Experimental results

composition	heat of fusion (measured) [kJ/mol]
ZnBr2	15.6
MoO3	47.7
RbCl (Fm-3m, B1)	23.7
NaNO2	16.5